Laboratory data

[measured] Fe0.662Co0.338 (35% Co, taken as wt%): saturation magnetisation = 2.45 T
[measured] Fe3O4: saturation magnetisation = 0.578 T